Task: give the experimental result for Ni (approximate, 99% purity).
Answer: melting point 1450 °C

Task: give the experimental result for CaF2 (Fm-3m, fluorite).
Answer: melting point 1420 °C

Q: What melting point has been measured for ZnAg?
A: 710 °C.

Task: give the experimental result for SrGa2As2 (monoclinic, incongruent, approximate).
Answer: melting point 1030 °C

Q: What melting point has been measured for SiO2 (β-tridymite)?
A: 1670 °C.

Task: give the experimental result for K2SnF4.
Answer: melting point 323 °C

Q: What melting point has been measured for Co(ReO4)2?
A: 816 °C.

Task: give the experimental result for La2C3.
Answer: melting point 1420 °C